Values from experiment

Ir (Fm-3m, fcc) | measured | unit cell a = 3.8 Å
Y2.4Tm0.6Ga5O12 (Ia-3d, garnet) | measured | unit cell a = 12.264 Å
Sr2CeO4 (film, orthorhombic, epitaxial on (100) SrTiO3) | measured | unit cell a = 6.115 Å, c = 3.596 Å
V2C (hexagonal) | measured | unit cell c = 4.577 Å
Al2S3 (Fd-3m, ε, defect spinel type, high-pressure phase) | measured | unit cell a = 9.94 Å
LiMgSO4F (tavorite) | measured | unit cell a = 5.162 Å, b = 5.388 Å, c = 7.073 Å
WO3 (monoclinic, low-temperature form, phase stable below about -40 C) | measured | unit cell a = 5.27 Å, b = 5.16 Å, c = 7.67 Å
CoSe (P63/mmc, NiAs type, 298 K) | measured | unit cell a = 3.62 Å, c = 5.286 Å
WO3 (triclinic) | measured | unit cell b = 7.48 Å
Nd0.1La0.9Fe12B6 (R-3m, SrNi12B6 type, 298 K) | measured | unit cell a = 9.608 Å, c = 7.596 Å
CuCrMnO4 (spinel) | measured | unit cell a = 8.31 Å
(PbS)1.13TaS2 (misfit layer, PbS layer subcell, misfit direction) | measured | unit cell a = 5.803 Å